Reported measurements

By experiment, one obtains for Cs2Hg6S7 a band gap of 1.6 eV.
By experiment, one obtains for AgNbO3 (approximate) a band gap of 2.8 eV.
By experiment, one obtains for CuInSe2 (I-42d, chalcopyrite, 300 K) a band gap of 1.0 eV.
By experiment, one obtains for CdTe (direct, exciton position extrapolated to 300 K plus binding energy, reflectance, 300 K) a band gap of 1.5 eV.
By experiment, one obtains for LaMnAsO (P4/nmm, ZrCuSiAs type, approximate value) a band gap of 1.1 eV.
Measurements on AlP (F-43m, zincblende, indirect, 300 K) yield a band gap of 2.4 eV.
By experiment, one obtains for K3Rb3Zn4Sn3Se13 (trigonal) a band gap of 2.6 eV.
Measurements on PbI2 (low temperature, exciton energy plus binding energy, exciton spectroscopy) yield a band gap of 2.5 eV.
Measurements on SiC (R3m, 15R, 300 K) yield a band gap of 2.9 eV.
Measurements on CsGeI3 yield a band gap of 1.6 eV.
Measurements on GaN (P63mc, wurtzite, recommended value, free A exciton energy plus exciton binding energy, exciton luminescence and absorption, 0 K) yield a band gap of 3.5 eV.
Measurements on GaAs0.08Sb0.92 (polycrystal, photoconductivity, 100 K) yield a band gap of 0.7 eV.